Experimental results

compound	formation enthalpy (experimental) [kJ/mol]
KBr (298.15 K)	-393.33
Ba3N2 (298 K)	-373
NaOH (α)	-422.46
MoB2 (hexagonal, 298 K)	-96.2